When Fe3O4 (magnetite, given as specific gravity) is measured, the density is 5 g/cm³.
Researchers measured PuH3 (P63/mmc, PuH3 type, hexagonal) and found that its density is 9.6 g/cm³.
When Cu9S5 (digenite, 298 K) is measured, the density is 5.5 g/cm³.
Researchers measured Th (fcc, 298 K) and found that its density is 12 g/cm³.
When Sr1.51Ba0.26Ca0.19Na0.09K0.04Al4.12Fe0.02Si11.89O32(H2O)10.07 (P21/m, brewsterite) is measured, the density is 2.3 g/cm³.
Researchers measured NaBe4SbO7 (P63mc, swedenborgite) and found that its density is 4.3 g/cm³.
When Ca(UO2)3(CO3)(OH)6(H2O)3 (urancalcarite, X-ray density from ideal formula) is measured, the density is 4.1 g/cm³.
Researchers measured Na2Ti2Si2O9 (ramsayite, specific gravity of mineral) and found that its density is 3.4 g/cm³.